Experimental results

formula, source, magnetic order
"RbFeCl3(H2O)2 (canted Ising spin chains, zero field)", experimental, antiferromagnetic
Fe0.37Co0.52Cr0.11 (cubic), experimental, ferromagnetic
La2CuO4 (weak ferromagnetic component from antisymmetric exchange), experimental, antiferromagnetic
"FeOOH (β, akaganéite)", experimental, antiferromagnetic
"Sc3In (weak itinerant, quenched by high field)", experimental, ferromagnetic
"Fe2O3 (R-3c, hematite, with parasitic ferromagnetism)", experimental, antiferromagnetic
"PrCu2Si2 (I4/mmm, ThCr2Si2 type)", experimental, antiferromagnetic
Dy (basal plane ferromagnet), experimental, ferromagnetic
Ba6Co6ClO15.5, experimental, antiferromagnetic
FeNb4Se8 (easy axis parallel to c), experimental, antiferromagnetic
Na2Co3(OH)2(VO4)2 (C2/m), experimental, antiferromagnetic
"ZnFe2O4 (polycrystal, microcrystalline, below 10 K)", experimental, antiferromagnetic
"Fe0.020Ni0.980Cl2 (NiCl2-type antiferromagnetic phase, 4.2 K)", experimental, antiferromagnetic
CeAl2 (modulated moment), experimental, antiferromagnetic
SnCr2S4 (hexagonal), experimental, ferrimagnetic
CoTiO3 (powder), experimental, antiferromagnetic
"KMnF4 (powder, non-collinear, canted)", experimental, antiferromagnetic
"Mn5Ge2 (hexagonal, B8_2 type, high-temperature phase)", experimental, antiferromagnetic
"TbB6 (Pm-3m, CaB6 type)", experimental, antiferromagnetic
YCo2Fe2B, experimental, ferromagnetic
CrN (fourth kind ordering), experimental, antiferromagnetic
CoCr2O4, experimental, ferrimagnetic
"Mn1.85Cu0.15Sb (P4/nmm, Cu2Sb type, below exchange inversion, ferrimagnetic above)", experimental, antiferromagnetic
PdMnSb, experimental, ferromagnetic
"BiCrO3 (C2/c, monoclinic)", experimental, antiferromagnetic
Ca2CoSi2O7, experimental, antiferromagnetic
"CePd2Si2 (tetragonal, CeCu2Si2 structure)", experimental, antiferromagnetic
YBa2Cu3O6 (Cu moments in the planes), experimental, antiferromagnetic
"FeAs (Pnma, helical)", experimental, antiferromagnetic
"NiO (Fm-3m, NaCl type, fcc type 2)", experimental, antiferromagnetic
Eu (spiral along cube axis), experimental, antiferromagnetic
FePSe3, experimental, antiferromagnetic